Band gap
- GeNb₂: 0 eV
- NbS₂Cl₂: 1.89 eV